Experimental results

formula, source, cohesive energy [kcal/mol]
"Bi (enthalpy of atomization at 300 K, 300 K)", experimental, 50
Mn, experimental, 68.3